Band gap
- Tl3VS4: 1.8 eV
- CuBiS2: 1.65 eV
- Ce2S3: 2.0 eV
- Li2Mg2Ge2S6: 3.18 eV